| formula | bond length [Å], lab-measured |
|---|---|
| Ti (Im-3m, β (bcc), high-temperature phase, stable above 885 C, for Ti-Ti) | 2.86 |
| Ni3S2 (for Ni-S) | 2.28 |
| Mn (β, cubic, phase stable 727-1095 C, for Mn-Mn) | 2.373 |
| V3Sn (Pm-3n, A15, for V-V) | 2.49 |
| Mn9(OH)9(H2O)2(AsO3)(AsO4)2 (Pnma, synadelphite, As(V) site, for As-O) | 1.68 |
| Nd0.5Sr0.5MnO3 (charge-ordered phase, long bond, for Mn-O, along [-110], 10 K) | 2.02 |
| HgTe (for Hg-Te) | 2.8 |
| BaHCr2PO10(H2O) (Cr(2), O bridging to P, for Cr-O) | 1.828 |
| ZnAl2S4 (Fd-3m, spinel, for Al-S) | 2.36 |
| Ru7B3 (P63mc, mean of 6 Ru neighbours, for Ru-B) | 2.16 |
| WCr2O6 (P42/mnm, trirutile, Cr-Cr distance within edge-sharing octahedral dimer, for Cr-Cr) | 2.936 |
| Cu7S4 (anilite, Cu(3) site, longest, for Cu-S) | 2.35 |
| Mg3Al2(SiO4)3 (pyrope, average metal-oxygen distance, for Al-O) | 1.905 |
| Ca6Al2(OH)12(SO4)3(H2O)26 (P31c, ettringite, Al(2) site, shorter of two distances, for Al-O) | 1.82 |
| Cu (Fm-3m, from (111) surface lattice constant, for Cu-Cu) | 2.56 |
| CaGa2 (AlB2 type, for Ga-Ga) | 2.5 |
| MnCoSi (Pnma, TiNiSi type, approximate, shortest Mn-Mn distance d1, for Mn-Mn) | 3.08 |
| Al2O3 (three shorter bonds of six, for Al-O) | 1.86 |
| H2O (P63/mmc, Ih, for O-O, 223 to 233 K) | 2.76 |
| PbGd3Nb6Cl15O6 (shortest of two, for Nb-O) | 1.982 |
| YBa2Cu3O6.95 (Pmmm, orthorhombic, Cu(2)-O(2) in-plane bond, for Cu-O) | 1.927 |
| YGe2 (I41/amd, α-ThSi2 type, for Ge-Ge) | 2.24 |
| CuF2(H2O)2 (for O-H, 298 K) | 0.98 |
| Am (P63/mmc, α-La type, for Am-Am) | 3.47 |
| Cu7S4 (anilite, Cu(1) site, second bond, for Cu-S) | 2.32 |
| SiO2 (amorphous, for Si-O) | 1.609 |
| Na0.76K0.04Ba0.2Nb0.8Ti0.2O3 (ceramic, cubic, for Na-O) | 2.8011 |
| ZnF2(Pb5(CrO4)3SiO4)2 (P-1, hemihedrite, Cr(1)-O(2), for Cr-O) | 1.68 |
| In2Se3 (crystalline, for In-Se) | 2.58 |
| BeO (for Be-O) | 1.645 |
| InAs (F-43m, zincblende, for In-As) | 2.614 |
| NiP2 (powder, PdP2 type, mC12, for Ni-P) | 2.21 |